Experimental results

Cu (293 K) was studied experimentally, and its resistivity equals 1.8 μΩ cm.
As measured, In (tetragonal (tI2), 298 K) is found to have a resistivity of 8.4 μΩ cm.
As measured, Ce2C3 (I-43d, polycrystal, Pu2C3 type, arc-melted, 293 K) is found to have a resistivity of 398 μΩ cm.
As measured, Cu (bonding wire) is found to have a resistivity of 1.7 μΩ cm.
As measured, Mo (standard conditions) is found to have a resistivity of 4.9 μΩ cm.
Ho (polycrystal, hexagonal close-packed, 77 K) was studied experimentally, and its resistivity equals 36 μΩ cm.
Al (573 K) was studied experimentally, and its resistivity equals 5.9 μΩ cm.
La (hcp) was studied experimentally, and its resistivity equals 59 μΩ cm.